formula, source, bulk modulus [GPa]
"(Mg0.84Fe0.16)2SiO4 (powder, wadsleyite (β), pressure derivative fixed at 4.7)", measured, 168
"H2O (P63/mmc, ice Ih, 272 K)", measured, 8.8
"RbI (Fm-3m, rock salt, from stiffness constants)", measured, 11
"SiO2 (coesite, isothermal, Reuss, from equation of state, 298 K)", measured, 102
"HoH3 (hcp, pressure derivative fixed at 4)", measured, 87
Pb, measured, 43
"Na2Mg3Al2Si8O22(OH)2 (C2/m, glaucophane)", measured, 96
RbI (260 K), measured, 11